Task: give the experimental result for NbTaTiZrSiGe (Im-3m, bcc).
Answer: superconducting temperature 7.4 K

Task: give the experimental result for Pb0.96Bi0.04.
Answer: superconducting temperature 7.34 K

Q: What superconducting temperature has been measured for La1.9Sr0.1CuO4 (bulk)?
A: 25 K.

Q: What superconducting temperature has been measured for HoNi2B2C (zero field, near-re-entrant)?
A: 8 K.

Q: What superconducting temperature has been measured for TcBe22?
A: 5.21 K.

Task: give the experimental result for ErRh4B4 (upper transition, reentrant superconductor).
Answer: superconducting temperature 8.67 K

Task: give the experimental result for TlBa2Ca2Cu3O9 (Tl-1223, after extended oxygen anneals).
Answer: superconducting temperature 117 K

Q: What superconducting temperature has been measured for Pb?
A: 7.175 K.

Task: give the experimental result for TlBa2Ca3Cu4O11.
Answer: superconducting temperature 127 K

Task: give the experimental result for Bi2Sr2CaCu2O8 (film, Bi-2212, strongly underdoped).
Answer: superconducting temperature 33 K

Q: What superconducting temperature has been measured for La0.60Y0.40 (P63/mmc, dhcp)?
A: 1.3 K.

Task: give the experimental result for HgBa2Ca2Cu3O8 (Hg-1223).
Answer: superconducting temperature 133 K